{"formula": "Sr2RuO4 (approximate, sample-dependent, specific heat sample with higher Tc)", "source": "lab-measured", "superconducting temperature [K]": 1.2}
{"formula": "NbS2 (2H)", "source": "lab-measured", "superconducting temperature [K]": 6.05}
{"formula": "SN (polymeric (SN)x)", "source": "lab-measured", "superconducting temperature [K]": 0.29}
{"formula": "BaFe2(As0.72P0.28)2 (film, zero resistance, epitaxial on MgO)", "source": "lab-measured", "superconducting temperature [K]": 26.5}
{"formula": "Y0.6Pr0.4Ba2Cu3O7", "source": "lab-measured", "superconducting temperature [K]": 40}
{"formula": "Ta10Mo5W30Re35Ru20 (tetragonal sigma)", "source": "lab-measured", "superconducting temperature [K]": 4.87}
{"formula": "Nd1.2Ba1.8Cu3O7 (ceramic, Nd-123, oxygen-annealed, O content nominal)", "source": "lab-measured", "superconducting temperature [K]": 56.8}
{"formula": "Y2Ba4Cu7O14.92 (powder, 247, oxidized sample, superconducting volume fraction about 15%)", "source": "lab-measured", "superconducting temperature [K]": 80}
{"formula": "YBa2Cu3O7 (ceramic, Y-123, onset, solid-state synthesis)", "source": "lab-measured", "superconducting temperature [K]": 90.3}
{"formula": "H0.08Ta0.92 (cubic bcc)", "source": "lab-measured", "superconducting temperature [K]": 3.26}
{"formula": "TbMo6S8", "source": "lab-measured", "superconducting temperature [K]": 1.45}
{"formula": "HgBa2CuO4 (optimally doped)", "source": "lab-measured", "superconducting temperature [K]": 97}
{"formula": "Nb3Ge", "source": "lab-measured", "superconducting temperature [K]": 23.2}
{"formula": "Ho(Ir0.7Rh0.3)4B4 (P42/nmc, CeCo4B4 type, approximate value)", "source": "lab-measured", "superconducting temperature [K]": 1.4}
{"formula": "NaFe0.95Co0.05As (approximate)", "source": "lab-measured", "superconducting temperature [K]": 18}
{"formula": "Tl2Ba2CaCu2O8", "source": "lab-measured", "superconducting temperature [K]": 99}
{"formula": "Er2Ba4Cu7O15 (Cmmm, sol-gel prepared)", "source": "lab-measured", "superconducting temperature [K]": 89}
{"formula": "UBe13", "source": "lab-measured", "superconducting temperature [K]": 0.85}
{"formula": "HoBa2Cu3O6.95 (orthorhombic 123, approximate, value for the 123 family)", "source": "lab-measured", "superconducting temperature [K]": 90}
{"formula": "Ba0.6K0.4BiO3 (perovskite)", "source": "lab-measured", "superconducting temperature [K]": 29.8}
{"formula": "Cr0.3SiV2.7 (Pm-3n, A15)", "source": "lab-measured", "superconducting temperature [K]": 11.3}
{"formula": "AgLu (Pm-3m, B2 (CsCl type))", "source": "lab-measured", "superconducting temperature [K]": 0.33}
{"formula": "V2Zr (cubic)", "source": "lab-measured", "superconducting temperature [K]": 8.7}
{"formula": "Ba2Ca2Cu3O8 (I4/mmm, maximum Tc)", "source": "lab-measured", "superconducting temperature [K]": 126}
{"formula": "AuTh2 (I4/mcm, C16)", "source": "lab-measured", "superconducting temperature [K]": 3.08}
{"formula": "Ti65Nb25V10 (polycrystal, homogenized 1400 C and quenched)", "source": "lab-measured", "superconducting temperature [K]": 8}
{"formula": "Al5Nb24Ti40V5Zr26 (bcc)", "source": "lab-measured", "superconducting temperature [K]": 5.5}
{"formula": "Ge2Y (Cc (tetragonal))", "source": "lab-measured", "superconducting temperature [K]": 3.8}
{"formula": "Ta33.5Nb33.5Hf11Y7.37Mo3.63Ti11 (Im-3m, bcc, arc-melted, nominal composition)", "source": "lab-measured", "superconducting temperature [K]": 6.7}
{"formula": "NbC0.3N0.7 (Fm-3m, B1 (NaCl), maximum in NbN-NbC system)", "source": "lab-measured", "superconducting temperature [K]": 17.8}
{"formula": "Hg0.8Tl0.2Ba2CaCu2O6.305 (ceramic, oxygen annealed)", "source": "lab-measured", "superconducting temperature [K]": 110}
{"formula": "MoRe3", "source": "lab-measured", "superconducting temperature [K]": 9.89}